When Cr (273 K) is measured, the resistivity is 12.155 μΩ cm.
Researchers measured Al0.8902Mg0.1098 (400 K) and found that its resistivity is 9.02 μΩ cm.
Researchers measured Pb (commercial purity) and found that its resistivity is 21 μΩ cm.
When Cu0.8783Mn0.1094Sn0.0123 (composition converted from wt%) is measured, the resistivity is 34 μΩ cm.
Researchers measured Ir (Fm-3m, fcc, 295 K) and found that its resistivity is 5.05 μΩ cm.
Researchers measured W0.74Re0.26 (polycrystal, 0.5 mm wire, 2273 K) and found that its resistivity is 85 μΩ cm.
When NiTi (austenite, approximate value) is measured, the resistivity is 100 μΩ cm.
Researchers measured Hg (solid, 223 K) and found that its resistivity is 21.4 μΩ cm.